Laboratory data

As measured, Lu (500 K) is found to have a Seebeck coefficient of -2.6 μV/K.

As measured, ScB2 (approximate, nearly constant up to 773 K) is found to have a Seebeck coefficient of -7 μV/K.

Th (300 K) was studied experimentally, and its Seebeck coefficient equals -3.2 μV/K.

As measured, Ni (298 K) is found to have a Seebeck coefficient of -19.9 μV/K.